Ag₂BaGeS₄
Band gap: 2.12 eV

Ba₂InSbSe₅
Band gap: 1.92 eV